| Compound | Forbidden gap (eV) |
|---|---|
| K2Hg6S7 | 1.51 |
| K2EuSiSe5 | 2.0 |
| K2Ag2GeSe4 | 2.0 |
| K0.3MoO3 | 0.15 |